Measurements on Mo (290 K) yield a thermal conductivity of 142 W/(m K).
Measurements on CaF2 yield a thermal conductivity of 9.7 W/(m K).